Measured properties

## YFeAl (P63/mmc, MgZn2 type)
Lab-measured results
magnetic order: ferromagnetic

## Fe2O3 (R-3c, hematite, canted, small net magnetisation normal to spin axis)
Lab-measured results
magnetic order: antiferromagnetic